UFe4P12 is a narrow-gap material. Its bandgap is 0.05 eV.

Samarium ferrite has a 2.06 eV bandgap.

ZFO possesses a bandgap of 1.9 eV.

The valence and conduction bands of iron(III) titanate are separated by around 2.2 eV.